Measured properties

Experiment gives H2.1Cs1.1Al3.2Si44.8O96 (Im-3m, powder, zeolite rho, hydrogen largely deuterium) a unit cell of a = 14.85 Å.
Experiments find that Ta0.441Mo0.559 (polycrystal, arc melted) has a unit cell of a = 3.201 Å.
Experiment gives Pr2(MoO4)3 a unit cell of a = 10.525 Å, b = 10.578 Å, c = 10.901 Å.
Experiments find that Mo15Se19 (R-3c, β) has a unit cell of a = 9.494 Å, c = 58.786 Å.